Measured properties

Researchers measured Fe0.947O and found that its melting point is 1652 K.
Researchers measured MgNa2(PO3)4 (congruent) and found that its melting point is 1093 K.
When CoCl2 (CdCl2 type) is measured, the melting point is 1013 K.
Researchers measured Cu (Fm-3m, fcc) and found that its melting point is 1356.6 K.
Researchers measured NdGaO3 and found that its melting point is 1873 K.
When Cs2Te is measured, the melting point is 1083 K.
Researchers measured Si2H6 and found that its melting point is 140.8 K.
Researchers measured XeF6 (solid) and found that its melting point is 322.4 K.
When HgI2 is measured, the melting point is 532.15 K.
When ZnSiAs2 (approximate) is measured, the melting point is 1350 K.
Researchers measured La2O3 and found that its melting point is 2586 K.
When Na2MoO4 (γ-orthorhombic) is measured, the melting point is 960 K.
Researchers measured Fe0.95O and found that its melting point is 1641 K.
When MgO is measured, the melting point is 3110 K.
When Np is measured, the melting point is 917.15 K.
When La2O3 is measured, the melting point is 2572 K.
Researchers measured SiO2 (tridymite I) and found that its melting point is 1953 K.
When Th is measured, the melting point is 2028 K.
Researchers measured As (α-As) and found that its melting point is 1090 K.
When V2O5 (orthorhombic) is measured, the melting point is 943 K.
Researchers measured Pb2P2S6 and found that its melting point is 1198 K.
Researchers measured S6(NH)2 (1,5-isomer) and found that its melting point is 428 K.
Researchers measured MgAg and found that its melting point is 1094 K.
When Pb0.8Sn0.2Te (Fm-3m, NaCl type, liquidus) is measured, the melting point is 1178 K.